Reported measurements

When GaAs (p-type) is measured, the Schottky barrier for holes is 0.52 eV.
Researchers measured Si ((100) face, p-type, epitaxial (100), 6-fold interface, partial 1x2 reconstruction, with NiSi2) and found that its Schottky barrier for holes is 0.73 eV.
Researchers measured Si (p-type, amorphous alloy contact, annealed 500 C 30 min, with Mo30Ni70) and found that its Schottky barrier for holes is 0.44 eV.
When Si (p-type, as-deposited reactively sputtered TiN film, with TiN) is measured, the Schottky barrier for holes is 0.69 eV.
When InP ((-1-1-1) face, p-type, chemically etched surface, with Au, 300 K) is measured, the Schottky barrier for holes is 0.77 eV.
When Si (with Al) is measured, the Schottky barrier for holes is 0.4 eV.
When Si (optical barrier height, p-type Si, with CoSi2) is measured, the Schottky barrier for holes is 0.44 eV.
When SiC (P63mc, 6H, p-type, with NiAl) is measured, the Schottky barrier for holes is 1.37 eV.
Researchers measured Si (approximate value, p-type, with Sm) and found that its Schottky barrier for holes is 0.85 eV.
When InP (film, Mg-doped p-type, evaporated Au, with Au) is measured, the Schottky barrier for holes is 1 eV.
When InSb (p-type, with Au) is measured, the Schottky barrier for holes is 0.1 eV.
When InAs (vacuum-cleaved and chemically prepared surfaces, with Au, 77 K) is measured, the Schottky barrier for holes is 0.47 eV.